Measured properties

| compound | activation energy of diffusion [kJ/mol], measured |
|---|---|
| Cu0.785Ni0.215 (polycrystal, for Cu, 1133 to 1343 K) | 231.5 |
| Ni (Fm-3m, fcc, for Ni) | 284 |
| Al (Fm-3m, fcc, for H) | 45.6 |
| Fe (Im-3m, α, bcc, bulk self-diffusion, for Fe) | 251 |
| Be (for Ag, along c, 929 to 1170 K) | 165 |
| Nb0.95Cr0.05 (interdiffusion, for Cr-Nb, 1373 to 1897 K) | 360.1 |
| Ta (Im-3m, bcc, for N) | 158.4 |
| CaMgSi2O6 (diopside, nominally dry, for O) | 431 |
| Nb (bcc, for Nb) | 402 |
| Fe (Fm-3m, γ, approximate value, for Mn) | 277 |
| Ni (for Ag, 1123 to 1323 K) | 282.2 |
| Ag (for Ag) | 193 |
| Sn (for Sb, along c, 466 to 499 K) | 121 |
| Zr (β, chemical diffusion, dilute solute, for C, 1173 to 1523 K) | 111.8 |
| FeO1.09 (for Fe) | 116.39 |
| Cu (Fm-3m, fcc, for D) | 37.8 |
| Al0.9675Zn0.0211Mg0.0114 (polycrystal, for Zn, 688 to 848 K) | 119.5 |
| Al (dilute, for Si) | 136 |
| Fe (for Ni, 1203 to 1323 K) | 280.5 |
| Zn (for Cu, in the basal plane, 611 to 688 K) | 125.3 |
| Sm (polycrystal, α, for C, 773 to 1173 K) | 146.4 |
| Cu (for Cu, 958 to 1335 K) | 197.99 |
| Al (dilute, for Au) | 116 |
| ErPO4 (I41/amd, zircon structure, 3He, synthetic, for He) | 121 |